Reported measurements

Zn (polycrystal, commercially pure, 298 K) | measured | Poisson's ratio 0.25
ZnSe (polycrystal, CVD) | measured | Poisson's ratio 0.28
MgGa2O4 (Fd-3m, spinel, calculated from measured stiffnesses, along [100], 298 K) | measured | Poisson's ratio 0.346
Dy (298 K) | measured | Poisson's ratio 0.24
Al (film, approximate) | measured | Poisson's ratio 0.35
Pb (polycrystal, cast, 291 K) | measured | Poisson's ratio 0.446
V | measured | Poisson's ratio 0.358
Si (film, polysilicon) | measured | Poisson's ratio 0.23
In (face-centered tetragonal, 293 K) | measured | Poisson's ratio 0.4498
Gd2O3 (cubic, 293 K) | measured | Poisson's ratio 0.276
Al2O3 (ceramic, nominal 99.9% Al2O3, typical value, 298 K) | measured | Poisson's ratio 0.22
Al2Si2O5(OH)4 (kaolinite) | measured | Poisson's ratio 0.319